Laboratory data

## In2O3 (film, O 1s, main O-In lattice peak, for O)
Measured results
core-level binding energy: 530 eV

## Zn0.9Co0.1O (film, Co 2p3/2, nominal composition, sputtered at 120 W, C 1s at 285 eV, for Co)
Measured results
core-level binding energy: 781.47 eV